- CdGeAs2 (300 K): spin-orbit splitting of the valence band (experimental) 0.34 eV
- ZnS (F-43m, cubic zincblende, low temperature): spin-orbit splitting of the valence band (experimental) 0.067 eV